Measured properties

In the laboratory, Eu (298 K) shows a Vickers hardness of 17 kgf/mm².

In the laboratory, W5Si3 shows a Vickers hardness of 770 kgf/mm².

According to lab measurements, SiC (ceramic, HV1, mean value, pressureless sintered, density 3.1 g/cm3) has a Vickers hardness of 2600 kgf/mm².

According to lab measurements, TiN (HV1, average value) has a Vickers hardness of 2000 kgf/mm².

In the laboratory, Ag (polycrystal, air annealed at 650 C) shows a Vickers hardness of 27 kgf/mm².

In the laboratory, Mo0.988Pt0.012 (300 K) shows a Vickers hardness of 315 kgf/mm².

According to lab measurements, Cu (annealed, Meyer hardness (load over projected area)) has a Vickers hardness of 42 kgf/mm².

In the laboratory, Mo0.25V0.25Ti1.5Zr0.5Nb0.75 (bcc) shows a Vickers hardness of 354.8 kgf/mm².

According to lab measurements, MnO2 (pyrolusite, natural mineral, mean of reported values) has a Vickers hardness of 266 kgf/mm².

In the laboratory, Al69Zr25Fe6 (Pm-3m, L1_2, 298 K) shows a Vickers hardness of 200 kgf/mm².

According to lab measurements, MnO2 (pyrolusite, isotropic sections) has a Vickers hardness of 279 kgf/mm².

In the laboratory, Mo2C (hexagonal, 50 kg load) shows a Vickers hardness of 1500 kgf/mm².

In the laboratory, W (polycrystal, 100 g load, rolled and recrystallized) shows a Vickers hardness of 401 kgf/mm².

In the laboratory, Al2O3 (R-3c, α) shows a Vickers hardness of 2100 kgf/mm².

According to lab measurements, PtCo (solution-treated, not cold-worked) has a Vickers hardness of 200 kgf/mm².

In the laboratory, Tb (α, as-cast) shows a Vickers hardness of 88 kgf/mm².

According to lab measurements, Mg12Ce (second-phase crystals in Mg alloy, 573 K) has a Vickers hardness of 125 kgf/mm².

In the laboratory, MoSi2 (I4/mmm, C11b, 298 K) shows a Vickers hardness of 750 kgf/mm².

According to lab measurements, Pt0.908Ru0.092 (5 wt% Ru) has a Vickers hardness of 130 kgf/mm².

According to lab measurements, CaCO3 (calcite) has a Vickers hardness of 110 kgf/mm².

In the laboratory, Ir (Fm-3m, film, fcc, electrodeposited) shows a Vickers hardness of 900 kgf/mm².

In the laboratory, Ti0.771V0.176Al0.053 (β, quenched from beta field, composition converted from nominal wt%) shows a Vickers hardness of 245 kgf/mm².

In the laboratory, Al2O3 (ceramic, HV0.3, 99.7% purity, sintered, density 3.9 g/cm3) shows a Vickers hardness of 1700 kgf/mm².

In the laboratory, TiN shows a Vickers hardness of 2450 kgf/mm².